(Co85.5Nb14.5)90B10 (amorphous) by measurement -> Vickers hardness 900 kgf/mm²
Cr2B (tetragonal, microhardness) by measurement -> Vickers hardness 1350 kgf/mm²
Ag3SbS3 (pyrargyrite, natural mineral, mean, perpendicular to cleavage) by measurement -> Vickers hardness 71 kgf/mm²
SiO2 ((10-10) face, quartz, at 10 um indent diagonal) by measurement -> Vickers hardness 1230 kgf/mm²
Mo0.9324Ir0.0676 (186 K) by measurement -> Vickers hardness 660 kgf/mm²
SiO2 (amorphous, fused silica, HV0.1 (0.1 kgf load)) by measurement -> Vickers hardness 700 kgf/mm²
TiN (Fm-3m, film, NaCl structure, PACVD at 600 °C, chlorine-containing, 0.05 N load) by measurement -> Vickers hardness 2140 kgf/mm²
Gd ((10-10) face, prismatic face) by measurement -> Vickers hardness 23 kgf/mm²
Nb0.8W0.2 (arc-cast) by measurement -> Vickers hardness 410 kgf/mm²
TiN by measurement -> Vickers hardness 2058 kgf/mm²
CuBiS2 (emplectite, natural mineral, 100 g load, parallel to elongation) by measurement -> Vickers hardness 191 kgf/mm²
CoSi (cubic, 100-1000 g load) by measurement -> Vickers hardness 1001 kgf/mm²